Experimental results

formula	refractive index (measured)
PbTe (at 4000 nm)	6.038
Mg1.25Mn0.75ZnSiO4(OH)2 (Cmce, at 589 nm, gerstmannite, greatest principal value)	1.678
Al2SiO4F2 (at 589 nm, topaz, white and blue topaz, least principal value)	1.61
CaSiO3 (at 589 nm, wollastonite, least principal value)	1.6177
Na2CaMg5Si8O22F2 (at 589 nm, fluor-richterite, monoclinic amphibole, least principal value)	1.603
BaAl2Si2O8 (at 589 nm, celsian, synthetic, greatest principal value)	1.6
Y4(SiO4)3 (at 589 nm, middle principal value)	1.78
TbPO4 (at 589 nm, in the basal plane)	1.677
ZnCO3 (R-3c, at 670.8 nm, smithsonite, in the basal plane)	1.842
Mg3(BO3)2 (at 589 nm, kotoite, natural, Hol Kol, greatest principal value)	1.673
MgF2 (film, at 1000 nm)	1.33
Mg4(OH)2(CO3)3(H2O)3 (at 589 nm, hydromagnesite, greatest principal value)	1.544